Measured properties

formula	core-level binding energy (experimental) [eV]
Cs11O3Rb7 (3d5/2, for Rb)	111.9